Reported measurements

Researchers measured BeO (ceramic, sintered, density 2.8 g/cm3, 298 to 973 K) and found that its linear thermal expansion coefficient is 8.4 10⁻⁶/K.